By experiment, one obtains for TlTa2O5F (ceramic, pyrochlore-related, for Tl, 573 to 973 K) an activation energy of ionic conduction of 6.9 kcal/mol.